{"formula": "SiC (ceramic, engineering ceramic, density 3.1 g/cm3)", "source": "lab-measured", "thermal conductivity [W/(m K)]": 110}
{"formula": "Si (173.2 K)", "source": "lab-measured", "thermal conductivity [W/(m K)]": 330}